Experiments find that Cu (surface free energy, 1273 K) has a mean surface energy of 1.65 J/m².
Experiments find that Mo (at the melting point) has a mean surface energy of 1.96 J/m².
Experiment gives Cu (high temperature, printed temperature unit doubtful) a mean surface energy of 1.65 J/m².
Experiments find that MgO (powder, surface free energy, from heat of solution and heat capacities, 298 K) has a mean surface energy of 1 J/m².
Experiments find that Cu (solid, in helium, 1273 K) has a mean surface energy of 1.68 J/m².
Experiment gives Ti (at melting point) a mean surface energy of 1.69 J/m².
Experiments find that Al2O3 (powder, approximate value) has a mean surface energy of 1 J/m².
Experiments find that Cu (just below melting point, approximate) has a mean surface energy of 1.6 J/m².
Experiments find that TiO2 (rutile, surface enthalpy, average over faces) has a mean surface energy of 2.2 J/m².
Experiment gives Fe (polycrystal, bcc) a mean surface energy of 2.452 J/m².
Experiment gives Cu a mean surface energy of 1.75 J/m².
Experiments find that Cu (in air, 1123 K) has a mean surface energy of 1.64 J/m².